Fe23B6 (cubic) by measurement -> density 7.38 g/cm³